Measured properties

composition & method & bulk modulus [GPa] \\
\hline
Ti (220 K) & experiment & 108 \\
SiO2 (P42/mnm, stishovite, isothermal, K0' fitted as 5.7, diamond press, 298 K) & experiment & 335 \\
Cu & experiment & 142 \\
Dy (hexagonal, adiabatic, from single-crystal elastic constants, Voigt average, 298 K) & experiment & 41 \\
Al2SiO5 (sillimanite, adiabatic, Voigt-Reuss-Hill average, 298 K) & experiment & 171 \\
Ce & experiment & 20 \\
Mg2SiO4 (forsterite, 298 K) & experiment & 128 \\
Nd2O3 (P-3m1, A-type hexagonal, 298 K) & experiment & 136 \\